Values from experiment

Task: give the experimental result for Ag2S (acanthite, monoclinic).
Answer: monoclinic angle β 99.58 °

Q: What monoclinic angle β has been measured for Na2In2Sb3 (monoclinic)?
A: 90 °.

Task: give the experimental result for (NH4)2In2Ge2Se8.
Answer: monoclinic angle β 95.214 °

Q: What monoclinic angle β has been measured for Cs2SnP2Se6 (monoclinic, 100 K)?
A: 98.463 °.

Q: What monoclinic angle β has been measured for Ca3SiO5 (monoclinic M II, pseudo-orthohexagonal axes, 1273 K)?
A: 90 °.

Task: give the experimental result for KInSi1.32Sn0.68Se6.
Answer: monoclinic angle β 106.58 °

Task: give the experimental result for Na0.60CoO2 (powder, monoclinic, AABBCC oxygen packing).
Answer: monoclinic angle β 106.3 °

Q: What monoclinic angle β has been measured for VCl2(H2O)2?
A: 97.69 °.

Q: What monoclinic angle β has been measured for BaPt(CN)4(H2O)4?
A: 107.75 °.

Q: What monoclinic angle β has been measured for K2CdSnS4 (monoclinic)?
A: 100.42 °.

Task: give the experimental result for NaAlSi2O6 (jadeite).
Answer: monoclinic angle β 107 °

Q: What monoclinic angle β has been measured for NaMn(PO4)(OH)(H2O)2 (ercitite)?
A: 108.97 °.